Laboratory data

Ca2Mg5Si8O22(OH)2 (at 589 nm, tremolite, single value listed) | experimental | refractive index 1.6
As4S4 (P21/c, at 671 nm, realgar, greatest principal value) | experimental | refractive index 2.6
La(OH)3 (at 589 nm, greatest principal value) | experimental | refractive index 1.8
Y3Al5O12 (at 633 nm, garnet, Pr-doped) | experimental | refractive index 1.8
Al2O3 (at 250 nm, sapphire) | experimental | refractive index 1.8
NaAl3(PO4)2(OH)4 (at 589 nm, brazilianite, least principal value) | experimental | refractive index 1.6
BaB2O4 (at 1064 nm, β, in the basal plane) | experimental | refractive index 1.7
MgSO4(H2O) (at 589 nm, kieserite, middle principal value) | experimental | refractive index 1.5
CsClO4 (at 589 nm, orthorhombic, middle principal value, 298 K) | experimental | refractive index 1.5
Nd2(SO4)3(H2O)8 (C2/c, at 589 nm, middle principal value) | experimental | refractive index 1.6
Al2O3 (at 532 nm, sapphire, 298 K) | experimental | refractive index 1.8
BeAl2O4 (at 589 nm, chrysoberyl, single value) | experimental | refractive index 1.8
CaCO3 (R-3c, at 394 nm, calcite, in the basal plane, 298 K) | experimental | refractive index 1.7
SiO2 (at 589 nm, low (α) tridymite, mean index) | experimental | refractive index 1.5
K3NaFeCl6 (at 589 nm, rinneite, in the basal plane) | experimental | refractive index 1.6
Fe2TiO5 (at 671 nm, pseudobrookite, lithium line, greatest principal value) | experimental | refractive index 2.4
Al2Si4O10(OH)2 (at 589 nm, pyrophyllite, least principal value, 298 K) | experimental | refractive index 1.6
TiO2 (film, e-beam evaporated from TiO, 0.15 nm/s, substrate 300 C) | experimental | refractive index 2.3
Si3N4 (amorphous, film) | experimental | refractive index 2
Fe2(SO4)3(H2O)7 (at 589 nm, kornelite, middle principal value) | experimental | refractive index 1.6
CaFeSi2O6 (at 589 nm, hedenbergite, least principal value) | experimental | refractive index 1.7
Ca2Fe(PO4)2(H2O)4 (at 589 nm, anapaite, single listed index) | experimental | refractive index 1.6
CaMgAsO4F (at 589 nm, tilasite, greatest principal value) | experimental | refractive index 1.7
TiO2 (rutile) | experimental | refractive index 2.7